Na2.4CeSi6O15(H2O)2 (Pman setting) by measurement -> unit cell a = 7.309 Å, b = 14.971 Å, c = 7.135 Å
ZnMn3O7(H2O)3 (R-3, chalcophanite) by measurement -> unit cell a = 7.533 Å, c = 20.794 Å